Pb0.845Ag0.005Sn0.15Se (Fm-3m, 1.6e+19 carriers per cm³, rock-salt, n-type, Sb-doped, Ag counter-doped, Hall, 298 K) by measurement -> electron mobility 577 cm²/(V s)
ZnO (film, 6e+20 carriers per cm³, n-type, H-doped by H2 plasma, ALD at 200 C) by measurement -> electron mobility 15 cm²/(V s)
GaN (Si-implanted layer, 200 keV, nominal dose 5e14 cm-2 at 800 C, annealed at 1350 C for 17 s, Hall, 298 K) by measurement -> electron mobility 117 cm²/(V s)
SiC (P63mc, 4H, along a, 298 K) by measurement -> electron mobility 900 cm²/(V s)
InSb (low field) by measurement -> electron mobility 77000 cm²/(V s)
SiC (P63mc, 6H, averaged over slight anisotropy, Hall, 300 K) by measurement -> electron mobility 300 cm²/(V s)
SnO2 (P42/mnm, rutile, Hall, 300 K) by measurement -> electron mobility 240 cm²/(V s)
Ga0.66In0.34Sb (polycrystal, 1.3e+18 carriers per cm³, 300 K) by measurement -> electron mobility 8800 cm²/(V s)
GaN (film, on 3.5 deg off-axis 6H-SiC with AlN nucleation layer, 298 K) by measurement -> electron mobility 932 cm²/(V s)
Al0.33Ga0.67As (film, MBE, Si-doped, approximate, Hall, 100 K) by measurement -> electron mobility 62 cm²/(V s)
ZnO (P63mc, 6e+16 carriers per cm³, wurtzite, n-type, vapour-transport grown, Hall, 298 K) by measurement -> electron mobility 205 cm²/(V s)
Zn2SnO4 (Fd-3m, film, inverse spinel, approximate typical value, disordered degenerate n-type sputtered films) by measurement -> electron mobility 20 cm²/(V s)
AgBr (low-field, zone-refined, 4.2 K) by measurement -> electron mobility 100000 cm²/(V s)
MgO (1873 K) by measurement -> electron mobility 24 cm²/(V s)
TiO2 (film, anatase, Nb-doped (TNO), epitaxial film, approximate value, 298 K) by measurement -> electron mobility 16 cm²/(V s)
ZnO (film, 1.5e+18 carriers per cm³, n-type, grown at 0.1 mTorr oxygen on sapphire, Hall, 300 K) by measurement -> electron mobility 25.6 cm²/(V s)
ZnSe (film, 3.2e+15 carriers per cm³, n-type, MOCVD-grown, 77 K) by measurement -> electron mobility 1708 cm²/(V s)
CdS (F-43m, sphalerite) by measurement -> electron mobility 20 cm²/(V s)
GaN (film, 7e+16 carriers per cm³, n-type, unintentionally doped, HVPE, 74 um thick, Hall, 293 K) by measurement -> electron mobility 880 cm²/(V s)
Pb0.98Gd0.02Te (n-type, liquid helium temperature, Hall, 4.2 K) by measurement -> electron mobility 33000 cm²/(V s)
InSb0.71Bi0.29 (film, 1.6e+18 carriers per cm³, n-type, MBE-grown thin layer, Hall, 77 K) by measurement -> electron mobility 480 cm²/(V s)
SnS2 (film, 1e+17 carriers per cm³, hexagonal, n-type, chemical bath deposited) by measurement -> electron mobility 48 cm²/(V s)
Ge (7.7e+18 carriers per cm³, n-type, P-doped, Hall, 4.2 K) by measurement -> electron mobility 940 cm²/(V s)
SiC (1e+16 carriers per cm³, 6H, n-type, carriers field is donor concentration, along c) by measurement -> electron mobility 60 cm²/(V s)